What is the bandgap of MgAl? It has none, as it is a metal. Magnesium telluride exhibits a bandgap of 3.5 eV.